Laboratory data

Experiment gives Se (amorphous, elastic) a Debye temperature of 101.2 K. Experiments find that RbI (Fm-3m, NaCl structure, low-temperature limit, calorimetric, 0 K) has a Debye temperature of 103 K. Experiment gives Ba8Ga16Ge30 (from framework atomic displacement parameters, diffraction) a Debye temperature of 312 K. Experiment gives Fe (fit over the temperature range, calorimetric, 32 to 95 K) a Debye temperature of 453 K. Experiments find that GaAs has a Debye temperature of 350 K. Experiments find that Rh (fit at T near theta/2, calorimetric) has a Debye temperature of 350 K. Experiments find that Al63.5Cu24.5Fe12 (icosahedral quasicrystal, elastic) has a Debye temperature of 514 K. Experiment gives Mo0.221Re0.222Ru0.278Pd0.102Pt0.183 (hcp) a Debye temperature of 398 K. Experiment gives C (Fd-3m, diamond, CVD diamond) a Debye temperature of 1850 K. Experiments find that Os has a Debye temperature of 500 K. Experiment gives Na (Im-3m, bcc, calorimetric) a Debye temperature of 153 K. Experiment gives Al2O3 (elastic, 300 K) a Debye temperature of 1034 K.